CdAs2
Band gap: 1.0 eV

ZnCd4Te5
Band gap: 1.64 eV